Values from experiment

Si by measurement -> longitudinal speed of sound 9.2 km/s
CoO (Fm-3m, rock salt, Hill average from single-crystal constants, 295 K) by measurement -> longitudinal speed of sound 6.541 km/s
Y3Fe5O12 (Ia-3d, garnet, 293 K) by measurement -> longitudinal speed of sound 7.29 km/s
AgCl (along [111], 293 K) by measurement -> longitudinal speed of sound 3.07 km/s
Mo (Im-3m, polycrystal, bcc) by measurement -> longitudinal speed of sound 6.47 km/s
Mg1.9Fe0.1SiO4 (Pnma, polycrystal, olivine structure, bulk density 3.176 g/cm3) by measurement -> longitudinal speed of sound 8.29 km/s
Mg0.8Fe0.2SiO3 (bronzite, along [001]) by measurement -> longitudinal speed of sound 7.92 km/s
ThO2 (298 K) by measurement -> longitudinal speed of sound 6.02 km/s
Si0.85H0.15 (amorphous, film, a-Si:H, about 15 at% H, deposited at 525 K) by measurement -> longitudinal speed of sound 8.4 km/s
ZnF2 (P42/mnm, rutile, Hill average of single-crystal constants, 298 K) by measurement -> longitudinal speed of sound 5.737 km/s
Cr2O3 (R-3c, polycrystal, α-corundum structure) by measurement -> longitudinal speed of sound 8.8 km/s
TiO2 (along [001]) by measurement -> longitudinal speed of sound 10.3 km/s